compound	Vickers hardness (lab-measured) [kgf/mm²]
PbS (galena, natural mineral, mean of reported values)	79
Sn (film, electrodeposited, 5 g load)	12
U (average microhardness)	210
B4C (CVD coating material, average of literature values)	3000
Os (hcp, 298 K)	330
ZrN (bulk, stoichiometric)	1500
Ir (polycrystal, hot forged)	255
V3N (microhardness, approximate)	1900
Al2O3 (α)	2370
Ta2Si (I4/mcm, C16)	1500
TiC (film, PVD or CVD tool coating, representative value)	3000
SiC	3700